| formula | refractive index, measured |
|---|---|
| CoSO4(H2O)7 (at 589 nm, bieberite, artificial crystals, middle principal value) | 1.5 |
| NaH2AsO4(H2O)1 (at 589 nm, middle principal value, 298 K) | 1.6 |
| Rb2Mn(SO4)2(H2O)6 (at 535 nm, least principal value, 298 K) | 1.5 |
| PbCO3 (at 527 nm, cerussite, least principal value) | 1.8 |
| KF (Fm-3m, at 589 nm, rock-salt) | 1.4 |
| ZnS (polycrystal, Ag-activated, 298 K) | 2.4 |
| CaTiO3 (at 590 nm, orthorhombic perovskite, middle principal value) | 2.3 |
| BeAl2O4 (at 589 nm, chrysoberyl, synthetic alexandrite, Cr-doped, middle principal value) | 1.7 |
| MgAl2O4 (at 589 nm, 293 K) | 1.7 |
| InF3(H2O)3 (at 589 nm, middle principal value) | 1.4 |
| Mg6Fe2(OH)16CO3(H2O)4 (at 589 nm, pyroaurite, trigonal, along c) | 1.5 |
| ZnPbSiO4 (at 589 nm, greatest principal value) | 2 |
| As2S3 (amorphous, at 1560 nm, fiber core glass) | 2.5 |
| ZnO (n_infinity, electronic long-wavelength limit, along c) | 1.9 |
| CaCl2 (Pnnm, at 589 nm, C35, middle principal value) | 1.6 |
| KMg3(OH)2Si3AlO10 (at 589 nm, phlogopite, middle principal value) | 1.6 |